Laboratory data

CdGeP2 (I-42d, at 10000 nm, chalcopyrite, along c) | measured | refractive index 3.1636
Al2OSiO4 (at 589 nm, β, middle principal value) | measured | refractive index 1.639